{"formula": "NiF2 (canted spins in (001) plane, sublattices not fully compensated)", "source": "measured", "magnetic order": "antiferromagnetic"}
{"formula": "Er6Mn23", "source": "measured", "magnetic order": "ferrimagnetic"}
{"formula": "SrFFeAs (spin-density wave)", "source": "measured", "magnetic order": "antiferromagnetic"}
{"formula": "Mn1.8Al0.2O3 (Ia-3, β-Mn2O3 type, cubic)", "source": "measured", "magnetic order": "antiferromagnetic"}